Values from experiment

Measurements on U yield a shear modulus of 70.61 GPa.
By experiment, one obtains for Mg2Ca (P63/mmc, Voigt average from measured stiffnesses) a shear modulus of 21.3 GPa.